Experimental results

composition	elastic constant C11 (measured) [GPa]
Mg2SiO4 (forsterite, 298 K)	328.48